Laboratory data

[measured] EuO (Fm-3m, rock salt, 4f-5d gap, optical absorption): pressure slope of the gap = -44 meV/GPa
[measured] GaSb (direct, conduction minimum at Gamma): pressure slope of the gap = 160 meV/GPa